Laboratory data

compound, source, standard entropy [J/(mol K)]
"Na4V2O7 (hexagonal, 298 K)", lab-measured, 318
TlNO3 (298 K), lab-measured, 160.7